Laboratory data

Task: give the experimental result for InSb (F-43m, sphalerite).
Answer: piezoelectric coefficient e14 0.071 C/m²

Q: What piezoelectric coefficient e14 has been measured for GaP (cubic -43m)?
A: -0.1 C/m².

Q: What piezoelectric coefficient e14 has been measured for InSb (cubic, magnitude only)?
A: 0.071 C/m².

Q: What piezoelectric coefficient e14 has been measured for La3Ga5SiO14 (langasite)?
A: -0.08 C/m².

Task: give the experimental result for GaSb (cubic, magnitude only).
Answer: piezoelectric coefficient e14 0.126 C/m²

Q: What piezoelectric coefficient e14 has been measured for CdTe (F-43m, zincblende)?
A: 0.031 C/m².

Task: give the experimental result for SiO2 (α-quartz, left-handed).
Answer: piezoelectric coefficient e14 -0.041 C/m²

Q: What piezoelectric coefficient e14 has been measured for InAs (F-43m, zincblende)?
A: -0.045 C/m².

Q: What piezoelectric coefficient e14 has been measured for ZnTe (cubic, magnitude only)?
A: 0.027 C/m².